Values from experiment

Experiments find that SnF4 (I4/mmm) has a density of 5 g/cm³.